Reported measurements

compound	density (measured) [g/cm³]
DyGaSe3 (orthorhombic)	7.16
Cu (approximate value, 373 K)	8.89
BaCa(CO3)2 (barytocalcite)	3.66
KCNO (298 K)	2.05
K2ZrSi2O7 (P21/c, monoclinic, X-ray density)	3.28
GeSe2 (layered, α-GeS2 type)	4.39
W2B (I4/mcm)	17.09
MnO2 (P42/mnm, pyrolusite (β), pure material)	5.06
PbSO4 (anglesite, 298 K)	6.324
C (amorphous, film, ta-C, hydrogen-free, 80-88% sp3, pulsed laser deposited)	3.1
PtS2 (hexagonal, 298 K)	7.85
KAl2(PO4)2OH(H2O)2 (orthorhombic)	2.55
Ag0.943Au0.057 (90Ag-10Au by weight)	11.03
C (Fd-3m, ceramic, diamond, sintered)	3.5
Mg6Si4O10(OH)8 (antigorite)	2.56
Mg (polycrystal, 99.9% purity, cast and hot extruded)	1.738
BaBr2 (Pnma, orthorhombic)	4.886
MoSi2 (I4/mmm, tetragonal)	6.29
Pb5(AsO4)3Cl (mimetite, specific gravity)	7.1
Fe0.5Ni0.5Sb2 (Pnnm, loellingite)	8.12
Ir(NH3)6Cl3	2.43
Pb4FeSb6S14 (jamesonite, printed as specific gravity)	5.63
CuF2(H2O)2 (C2/m, monoclinic)	2.934
NaAl(MoO4)2 (C2/c, monoclinic, theoretical density from crystal structure)	3.638